In the laboratory, Au0.50In0.37Sn0.13 shows a unit cell of a = 3.6 Å, b = 10.49 Å, c = 4.28 Å.